Laboratory data

Ca4Al2CO9(H2O)11 (AFm, triclinic) | experimental | density 2170 kg/m³
Al2O3 (R-3c, sapphire, 300 K) | experimental | density 3970 kg/m³
Na (250 K) | experimental | density 979 kg/m³
ZrCl4 (288 K) | experimental | density 2803 kg/m³